composition & method & unit cell \\
\hline
Ti0.5Al0.5N (Fm-3m, powder, NaCl structure, made by mechanical alloying in nitrogen) & experiment & a = 4.166 Å \\